Eg(indium(III) sulfide) = 2.0 eV. How wide is the band gap in indium(III) antimonide? It's about 0.17 eV.